Reported measurements

compound	vacancy migration energy (experimental) [eV]
Si (twice the activation enthalpy under proton irradiation, assigned to single vacancy, high temperature)	1.8
RbCl (undoped, from ionic conductivity analysis, for Rb)	0.66